LaNi4Mg (F-43m, MgCu4Sn type) by measurement -> unit cell a = 7.18 Å
Mn0.35Fe0.65S (Fm-3m, α, quenched from 1150 C) by measurement -> unit cell a = 5.13 Å
Nd2AlO3N (I4mm) by measurement -> unit cell a = 3.7 Å, c = 12.53 Å
Li2CN2 (I4/mmm, tetragonal) by measurement -> unit cell a = 3.69 Å, c = 8.67 Å
SrUF6 (P63/mmc, LaF3 type (tysonite)) by measurement -> unit cell a = 4.11 Å, c = 7.3 Å
PrBa0.8Ca0.2CoCuO5 (P4/mmm, polycrystal, tetragonal double perovskite, oxygen content 5+delta) by measurement -> unit cell a = 3.9 Å, b = 3.9 Å, c = 7.7 Å
CuB(CN)4 (cubic) by measurement -> unit cell a = 5.43 Å
InNa5Te4 by measurement -> unit cell a = 7.43 Å, b = 20.15 Å, c = 17.73 Å
Mn2O3 (Ia-3, bixbyite) by measurement -> unit cell a = 9.41 Å
RbVF4 (tetragonal) by measurement -> unit cell a = 7.6 Å, c = 6.32 Å
K4Na4Al8Si8O32(H2O)10 (powder, amicite) by measurement -> unit cell c = 9.89 Å
CuIn3Se5 (I-42m, stannite type) by measurement -> unit cell a = 5.75 Å, c = 11.52 Å
Mg (P63/mmc, hcp) by measurement -> unit cell a = 3.21 Å, c = 5.21 Å
LiNi0.6Co0.2Mn0.2O2 (powder, LiNiO2 type, fired 560 C then 920 C) by measurement -> unit cell a = 2.87 Å, c = 14.15 Å
Hf (Im-3m, β (bcc), above 1995 °C) by measurement -> unit cell a = 3.61 Å
NaCa2Mn2V3O12 (Ia-3d, garnet) by measurement -> unit cell a = 12.56 Å
(H3O)Ce(SO4)2(H2O) by measurement -> unit cell a = 9.36 Å, b = 9.93 Å, c = 8.44 Å
RbSH (Fm-3m, beta (NaCl type), high-temperature phase) by measurement -> unit cell a = 6.92 Å
ZrF4 (monoclinic) by measurement -> unit cell a = 9.56 Å, b = 9.95 Å, c = 7.71 Å
Po (Pm-3m, simple cubic, 298 K) by measurement -> unit cell a = 3.37 Å
Cu (film, in cold-sprayed Cu-Zn coating, 450 C air) by measurement -> unit cell a = 3.62 Å
Y2Fe14B by measurement -> unit cell a = 8.76 Å, c = 12.03 Å
WTe2 (orthorhombic, Pnmn setting, long axis a) by measurement -> unit cell a = 14.03 Å, b = 3.5 Å, c = 6.27 Å
Sr0.95NbO3 (cubic perovskite) by measurement -> unit cell a = 4.02 Å
Li2Ca2Si2O7 (powder, hexagonal) by measurement -> unit cell a = 5.1 Å, c = 41.3 Å
IrO2 (P42/mnm, tetragonal) by measurement -> unit cell a = 4.5 Å, c = 3.15 Å
Cs2MnF6 (powder, cubic) by measurement -> unit cell a = 8.92 Å
Ga9Tl3O2S13 (P-6) by measurement -> unit cell a = 9.6 Å, c = 7.43 Å
BrF5 by measurement -> unit cell a = 6.44 Å, b = 7.25 Å, c = 7.85 Å
EuMo6S8 (R-3, rhombohedral, hexagonal axes) by measurement -> unit cell a = 9.17 Å
Ga (orthorhombic, 298 K) by measurement -> unit cell a = 4.53 Å, b = 4.52 Å, c = 7.66 Å
K1.28Pt4Ge4 (I4/mcm, tetragonal) by measurement -> unit cell a = 8.62 Å, c = 4.75 Å